[lab-measured] SrTeO3 (monoclinic): monoclinic angle β = 114.33 °
[lab-measured] YPO4(H2O)2 (churchite): monoclinic angle β = 117.8 °
[lab-measured] NaSb (LiAs type): monoclinic angle β = 117.6 °
[lab-measured] NaAl8V10O38(H2O)30 (vanalite): monoclinic angle β = 95.22 °
[lab-measured] Ca2Al2O5(H2O)7.5 (monoclinic): monoclinic angle β = 97 °
[lab-measured] PdP2 (PdP2 type, mC12, I-centred setting): monoclinic angle β = 111.8 °
[lab-measured] Na4MgSi2Se6 (monoclinic): monoclinic angle β = 106.73 °
[lab-measured] Na0.33V2O5 (β): monoclinic angle β = 109.2 °